Laboratory data

PbNb2O6 (ceramic, poled, along poling axis, constant stress, low signal, 298 K) by measurement -> static permittivity 225
SiC (P63mc, 6H, 100 kHz to 1 MHz, along c, 298 K) by measurement -> static permittivity 10.03
HfO2 by measurement -> static permittivity 30
YAlO3 (orthorhombic, microwave frequencies) by measurement -> static permittivity 16
Ca2PrNbO6 (ceramic, at microwave frequency) by measurement -> static permittivity 24
GaAs ((100) cut, <110> propagation, SAW substrate value) by measurement -> static permittivity 12
GaSb (at 1 MHz, 298 K) by measurement -> static permittivity 15.69
MgCo2(VO4)2 (ceramic, microwave, sintered at 900 C) by measurement -> static permittivity 9.5
PbZr0.44Ti0.44Nb0.08Zn0.02Sn0.02O3 (ceramic, perovskite, poled, constant stress, along poling axis, 0.5 wt.% MnO2 added) by measurement -> static permittivity 1165
Al2O3 (at 10 GHz) by measurement -> static permittivity 9.9
Si (at 900 GHz, 298 K) by measurement -> static permittivity 11.67
Pb0.45Ca0.55Fe0.45Nb0.45Sn0.1O3 (ceramic, at microwave frequency) by measurement -> static permittivity 85
BaSO4 (baryte, field along vibration direction of greatest refractive index, greatest principal value) by measurement -> static permittivity 7.65
Pb(Mg0.33333Nb0.66667)O3 (film, thin film, at 1 kHz, along [001]) by measurement -> static permittivity 3800
HfS2 (P-3m1, CdI2 type, from oscillator fit to reflectance, in the basal plane, 298 K) by measurement -> static permittivity 20.5
NaNO2 (clamped, X2 polar axis, along X2) by measurement -> static permittivity 4
AgGaTe2 (in the basal plane, 300 K) by measurement -> static permittivity 15
TlI (1 kHz to 10 MHz, 298 K) by measurement -> static permittivity 21.8
NaF (Fm-3m, NaCl structure, 75 K) by measurement -> static permittivity 4.78
C by measurement -> static permittivity 5.7
PbZr0.52Ti0.48O3 (film, at 1 kHz, oriented film, along [100]) by measurement -> static permittivity 734.7
H2O (polycrystal, ice, low-frequency limit, from Curie-Weiss fit; parallel-oriented crystals, in the basal plane, 233 K) by measurement -> static permittivity 109.3
BaTiO3 (ceramic, tetragonal, 298 K) by measurement -> static permittivity 1600
(NH4)2SO4 (small alternating voltage, along c, 298 K) by measurement -> static permittivity 9.2